Values from experiment

Q: What Seebeck coefficient has been measured for NiCo2S4 (Fd-3m, spinel, 298 K)?
A: -18 μV/K.

Task: give the experimental result for MnGe (P213, polycrystal, B20 (FeSi type), maximum value, 170 K).
Answer: Seebeck coefficient 12 μV/K